Values from experiment

[experimental] InCl (298 K): formation enthalpy = -186 kJ/mol
[experimental] NpCl4 (tetragonal, 298 K): formation enthalpy = -992 kJ/mol
[experimental] MgAl2O4 (298 K): formation enthalpy = -2299.9 kJ/mol
[experimental] ScF3 (298 K): formation enthalpy = -1658 kJ/mol
[experimental] TaSi2 (hexagonal): formation enthalpy = -119.3 kJ/mol
[experimental] TiS2 (298.15 K): formation enthalpy = -400.8 kJ/mol
[experimental] SmI3: formation enthalpy = -640 kJ/mol
[experimental] AuZn3 (298 K): formation enthalpy = -93.8 kJ/mol
[experimental] CuF2 (298 K): formation enthalpy = -539.74 kJ/mol
[experimental] Ba1.033UO3.134 (298.15 K): formation enthalpy = -1721.7 kJ/mol
[experimental] Fe0.95O (wüstite, 298 K): formation enthalpy = -266.5 kJ/mol
[experimental] SrC2 (tetragonal, 298 K): formation enthalpy = -84.5 kJ/mol
[experimental] ZrN: formation enthalpy = -355.6 kJ/mol
[experimental] Ca2SiO4 (γ Ca-olivine, 298 K): formation enthalpy = -2318 kJ/mol
[experimental] Mo2N (face centred cubic): formation enthalpy = -80 kJ/mol
[experimental] V2O3 (298 K): formation enthalpy = -1219 kJ/mol
[experimental] Ni(OH)2 (298 K): formation enthalpy = -528.1 kJ/mol
[experimental] HgI2 (red α, tetragonal): formation enthalpy = -105.4 kJ/mol
[experimental] SnO (tetragonal): formation enthalpy = -286 kJ/mol
[experimental] Ca4Al2Cl2(OH)12(H2O)4 (AFm, 298 K): formation enthalpy = -7604 kJ/mol
[experimental] SbF3 (298 K): formation enthalpy = -915.5 kJ/mol
[experimental] LaF3 (hexagonal): formation enthalpy = -1732 kJ/mol
[experimental] NaAlSi3O8 (analbite, 298.15 K): formation enthalpy = -3924.2 kJ/mol
[experimental] PtI2 (298 K): formation enthalpy = -16.7 kJ/mol